Take the forbidden gap of SbI3(S8)3 to be 2.52 eV. ZnYb2S4 is a semiconductor whose forbidden gap is 2.5 eV. InS exhibits a forbidden gap of around 1.9 eV. HgIn2S4 is characterized by a forbidden gap of about 2.0 eV. The valence and conduction bands of AgInS2 (chalcopyrite) are separated by 1.9 eV. The forbidden gap of CdMo6S8 is 0 eV, as it is metallic.